formula	unit cell (measured)
Co2FeAl (Heusler)	a = 5.73 Å
ZnO (P63mc, film, wurtzite, doped, 1% Ga/Zn in spray solution)	a = 3.237 Å, c = 5.205 Å
KAu(NO3)4	a = 9.21 Å, b = 7.14 Å, c = 10.04 Å
Na2Mg3Al2(OH)2Si8O22 (glaucophane)	a = 9.58 Å, b = 17.8 Å, c = 5.3 Å